Measured properties

PuFe2 (Fd-3m, Cu2Mg type) | experimental | unit cell a = 7.191 Å
Sr2LaF7 (Fm-3m, fluorite type) | experimental | unit cell a = 5.85 Å
Yb0.9Rh4Sb10.2Sn1.8 (Im-3, filled skutterudite) | experimental | unit cell a = 9.265 Å
Cr3C2 (D5_10) | experimental | unit cell a = 11.46 Å, b = 5.52 Å, c = 2.82 Å